[experimental] Zn0.99Cu0.01 (for Zn, in the basal plane): diffusion prefactor D0 = 4.4 cm²/s
[experimental] SiO2 (amorphous, 18O tracer, network oxygen, for O, 1123 to 1523 K): diffusion prefactor D0 = 2e-09 cm²/s
[experimental] Y2O3 (for O, 1323 to 1513 K): diffusion prefactor D0 = 6.1e-06 cm²/s
[experimental] Fe (Im-3m, polycrystal, α, paramagnetic, for Co, 1103 to 1161 K): diffusion prefactor D0 = 9.5 cm²/s
[experimental] Al0.711Zn0.289 (polycrystal, for Zn, 588 to 611 K): diffusion prefactor D0 = 0.22 cm²/s
[experimental] Al0.42Ni0.58 (polycrystal, for Ni, 1273 to 1623 K): diffusion prefactor D0 = 0.035 cm²/s
[experimental] ZrSiO4 (zircon, for Pb): diffusion prefactor D0 = 780 cm²/s
[experimental] Ge (intrinsic diffusion, from phosphosilicate glass source, for P, 1123 to 1173 K): diffusion prefactor D0 = 2.05 cm²/s
[experimental] Ti (α, for P, in the basal plane, 973 to 1123 K): diffusion prefactor D0 = 4.7 cm²/s
[experimental] Zr0.67Nb0.31Co0.02 (polycrystal, for Co, 1125 to 1645 K): diffusion prefactor D0 = 1.8 cm²/s
[experimental] V (chemical diffusion, dilute solute, for C, 333 to 2098 K): diffusion prefactor D0 = 0.0088 cm²/s
[experimental] Sn (for Sn, in the basal plane, 433 to 501 K): diffusion prefactor D0 = 10.7 cm²/s
[experimental] SiO2 (amorphous, molecular O2, interstitial, for O2): diffusion prefactor D0 = 0.00027 cm²/s
[experimental] In (for Au, 298 to 413 K): diffusion prefactor D0 = 0.009 cm²/s
[experimental] Si (for B): diffusion prefactor D0 = 5.1 cm²/s
[experimental] CsCl (powder, α, for Cl, 738 to 893 K): diffusion prefactor D0 = 24 cm²/s
[experimental] Zr (α, for O): diffusion prefactor D0 = 5.4 cm²/s
[experimental] MgO (<700 ppm total impurity, argon, for Mg, 1723 to 2673 K): diffusion prefactor D0 = 0.000419 cm²/s
[experimental] Ge (for Zn, 900 to 1200 K): diffusion prefactor D0 = 3.3 cm²/s
[experimental] KCl (for Hg): diffusion prefactor D0 = 8.18e-05 cm²/s
[experimental] Ca (Im-3m, bcc, for U, 773 to 1073 K): diffusion prefactor D0 = 1.1e-05 cm²/s
[experimental] Ti (polycrystal, β, high-energy term of two-exponential fit, for Cr, 1243 to 1923 K): diffusion prefactor D0 = 14 cm²/s
[experimental] Fe1.67Ge (P63/mmc, B8_2 (Ni2In type), β, for Mn, in the basal plane): diffusion prefactor D0 = 9150 cm²/s
[experimental] CsI (for Cs): diffusion prefactor D0 = 17.6 cm²/s